Values from experiment

composition	linear thermal expansion coefficient (experimental) [10⁻⁶/K]
BeO (mean up to 100 C)	5.7